Values from experiment

formula, source, unit cell
Ag2CO3 (monoclinic), measured, "a = 4.83 Å, b = 9.52 Å, c = 3.23 Å"
"TiO2 (P42/mnm, powder, rutile, 973 K)", measured, "a = 4.619 Å, c = 2.981 Å"
"Cs2MoCl6 (Fm-3m, powder, K2PtCl6 type)", measured, a = 10.27 Å
Cu5GdS4 (hexagonal), measured, "a = 11.7 Å, c = 6.5 Å"
RbLiO, measured, "a = 6.568 Å, b = 3.518 Å, c = 8.888 Å"
TmNi0.9Ga1.1 (KHg2 type), measured, "a = 6.842 Å, b = 4.278 Å, c = 7.414 Å"
Ta2C (ε-Fe3N type), measured, "a = 3.096 Å, c = 4.94 Å"
Er2Ni15B9 (298 K), measured, "a = 15.874 Å, b = 11.561 Å, c = 11.235 Å"
"SrSnO3 (perovskite, cubic or pseudocubic perovskite cell)", measured, a = 4.033 Å
"CaCO3 (aragonite, Pmcn setting)", measured, a = 4.96 Å
CePO4 (monazite), measured, "a = 6.8 Å, b = 7.02 Å, c = 6.47 Å"
"Zr2Cs(PO4)3 (R-3c, rhombohedral)", measured, "a = 8.62 Å, c = 24.86 Å"
"CsCN (Pm-3m, B2)", measured, a = 4.259 Å
"ZrP (Fm-3m, NaCl type)", measured, a = 5.27 Å
Na3P (P63/mmc), measured, "a = 4.99 Å, c = 8.815 Å"
Ca9Si6O18(OH)6(H2O)8 (jennite), measured, "a = 10.576 Å, b = 7.265 Å, c = 10.931 Å"